Laboratory data

[lab-measured] HgS (at 590 nm, cinnabar, along c): refractive index = 3.256
[lab-measured] KAlSiO4 (at 589 nm, kaliophilite, hexagonal, least principal value): refractive index = 1.527
[lab-measured] Al2O3 (R-3c, at 200 nm, sapphire, in the basal plane): refractive index = 1.91
[lab-measured] Na8(WO4)Si6Al6O24 (at 589 nm, WO4-nosean): refractive index = 1.49